Measured properties

(NH4)2SnCl6 (cubic, 292 K) | experimental | elastic constant C12 9.5 GPa
Mo (293 K) | experimental | elastic constant C12 172 GPa
Ni (cubic) | experimental | elastic constant C12 148 GPa
Nb (bcc) | experimental | elastic constant C12 135 GPa
PtSb2 (Pa-3, pyrite, 298 K) | experimental | elastic constant C12 68 GPa
Ag0.9267Mg0.0733 (298 K) | experimental | elastic constant C12 87 GPa
NaCl (450 K) | experimental | elastic constant C12 14 GPa
AgCl (Fm-3m, NaCl type, 298 K) | experimental | elastic constant C12 36 GPa